{"formula": "KAl3Si3O10(OH)2 (muscovite)", "source": "experimental", "Young's modulus [GPa]": 78.7}
{"formula": "Al2O3 (ceramic, commercial sintered alumina, 99.7 wt% Al2O3, density 3.94)", "source": "experimental", "Young's modulus [GPa]": 371}
{"formula": "Nb0.386Ti0.614 (Nb-45 wt% Ti alloy, 300 K)", "source": "experimental", "Young's modulus [GPa]": 82}
{"formula": "TiC (1003 K)", "source": "experimental", "Young's modulus [GPa]": 420}
{"formula": "Mo (Hill average from single-crystal stiffnesses, 500 K)", "source": "experimental", "Young's modulus [GPa]": 311.4}
{"formula": "Ba (low reliability, 293 K)", "source": "experimental", "Young's modulus [GPa]": 12.7}
{"formula": "Ca5(PO4)3F (powder, apatite, natural mineral, isotropic compact, extrapolated from high pressure to full density)", "source": "experimental", "Young's modulus [GPa]": 120}
{"formula": "Pt0.826Rh0.174 (polycrystal, melted, annealed, Pt-10 wt% Rh, 298 K)", "source": "experimental", "Young's modulus [GPa]": 189}